Reported measurements

composition, source, unit cell
"TlSbTe2 (R-3m, F5_1)", lab-measured, "a = 4.439 Å, c = 23.2 Å"
"UMn2 (Fd-3m, C15)", lab-measured, a = 7.163 Å